Measured properties

| compound | bond length [Å], lab-measured |
|---|---|
| Ga2O3 (R-3c, α, shorter of two Ga-O bond lengths, for Ga-O) | 1.92 |
| Ti4AlN2.9 (413 MAX phase, for Ti-Al) | 2.818 |
| As2Te3 (mC20, shortest, As(1) site, for As-Te) | 2.68 |
| MnSe (mean metal-anion distance, for Mn-Se) | 2.724 |
| Cr2AlC (H-AlCCr2 type, hP8, for Cr-Al) | 2.67 |
| Ca(OH)2 (P-3m1, portlandite, Cd(OH)2 type, for Ca-O) | 2.371 |
| Te (for Te-Te, 298 K) | 2.846 |
| CuF2 (four short bonds of distorted octahedron, for Cu-F) | 1.93 |
| Na(HSO4)(H2SO4)2 (mean, unprotonated O, H2SO4 tetrahedra, for S-O) | 1.422 |
| NiWO4 (wolframite, six equidistant O neighbours, for Ni-O) | 2.08 |
| MgSO4 (Cmcm, NiSO4 type, mean of six in MeO6 octahedron, for Mg-O) | 2.06 |
| Fe3O4 (Fd-3m, spinel, tetrahedral site, for Fe-O) | 1.886 |
| MnFe2(OH)2(PO4)2(H2O)8 (laueite, to O or OH, shortest in octahedron, for Mn-O) | 2.068 |
| NbOPO4 (tetragonal, single short bond in distorted MO6 octahedron, for Nb-O) | 1.78 |
| K2Pt(CN)4Br0.30(H2O)3 (P4mm, for Pt-Pt, 298 K) | 2.89 |
| W2C (for W-C) | 2.15 |
| Pt2Sn3 (P63/mmc, Pt2Sn3 type, for Pt-Sn) | 2.68 |
| NbO (NaCl type, defect, metal-metal distance, 25% vacancies, for Nb-Nb) | 2.976 |
| CuAlSe2 (I-42d, chalcopyrite, for Cu-Se) | 2.471 |
| MoAs2O7 (As3+ site, shortest of three, for As-O) | 1.7782 |
| Sr2P6O17 (P21, mean for one of two Sr sites (coordination 7 and 8), for Sr-O) | 2.57 |
| Ba2TiSi2O8 (fresnoite, single short bond of TiO5 square pyramid, for Ti-O) | 1.63 |
| CaB2Si2O8 (mean Si-O distance in the silicate tetrahedra, for Si-O) | 1.619 |
| H2O (I41/amd, ice VIII, hydrogen-bonded neighbours, for O-O) | 2.96 |
| Ho2Si2O7 (RE Di B, mean over 8-coordinated Ho site, third site, for Ho-O) | 2.47 |
| Bi1.8Ce0.2Mo3O12 (powder, ordered defect scheelite, Mo(2)-O(3) bond, for Mo-O) | 1.9 |
| As (As type, for As-As) | 2.5 |
| CaF2 (Fm-3m, fluorite, for Ca-F) | 2.35 |
| AgInSe2 (I-42d, chalcopyrite, for In-Se) | 2.5779 |
| Si ((100) face, clean 2x1 reconstructed surface, near-surface measurement, for Si-Si) | 2.34 |
| BaVS3 (P63/mmc, hexagonal, for V-S) | 2.39 |
| (H3O)Fe3(HPO4)2(H2PO4)6(H2O)4 (C2/c, average, oxygen bonded to Fe, for P-O) | 1.498 |